Reported measurements

composition, source, density [g/cm³]
As (grey), lab-measured, 5.76
"PdBi (P63/mmc, sobolevskite)", lab-measured, 11.88
"Cs2TeI6 (Fm-3m, powder, K2PtCl6 type, calculated from X-ray cell)", lab-measured, 4.83
"RbPbBP2O8 (tetragonal, calculated from X-ray cell)", lab-measured, 4.503
Mg2PO4F (wagnerite), lab-measured, 3.1
HgI2 (300 K), lab-measured, 6.4
Ca(OH)2 (given as specific gravity), lab-measured, 2.2
"NiSO4(H2O) (C2/c, powder, monoclinic, X-ray density, 293 K)", lab-measured, 3.357